[experimental] BaTiO3 (P4mm, tetragonal, effective r33-(no/ne)^3 r13, at 10 kHz, 299 K): Pockels coefficient = 83 pm/V